Reported measurements

When AgNbO3 (ceramic, weak-field ferrielectric state, 17 kV/cm amplitude, 60 Hz, 298 K) is measured, the spontaneous polarisation is 0.04 μC/cm².
Researchers measured Pb5Ge3O11 (remanent, grown by glass remelting, along c, 298 K) and found that its spontaneous polarisation is 3.5 μC/cm².
When DyMnO3 (orthorhombic perovskite, approximate, low temperature spiral magnetic phase) is measured, the spontaneous polarisation is 0.2 μC/cm².
When Bi4Ti3O12 (monoclinic B1a1, along a, 298 K) is measured, the spontaneous polarisation is 50 μC/cm².
Researchers measured KH2PO4 (96 K) and found that its spontaneous polarisation is 5 μC/cm².
Researchers measured NH4HSO4 and found that its spontaneous polarisation is 0.8 μC/cm².
Researchers measured Na0.5K0.5NbO3 (film, perovskite, saturated polarization at 80 kV/cm, c-axis textured film on Pt80Ir20, 298 K) and found that its spontaneous polarisation is 21 μC/cm².
Researchers measured BiFeO3 (rhombohedrally distorted perovskite, approximate, pseudocubic direction, high-purity crystal, along [111]) and found that its spontaneous polarisation is 100 μC/cm².
When DyMnO3 (orthorhombic perovskite, maximum value, in low-temperature spiral spin phase) is measured, the spontaneous polarisation is 0.2 μC/cm².
Researchers measured MnWO4 (magnetically induced, below ferroelectric transition) and found that its spontaneous polarisation is 0.015 μC/cm².
Researchers measured LiTaO3 (R3c, congruent composition, along c) and found that its spontaneous polarisation is 60 μC/cm².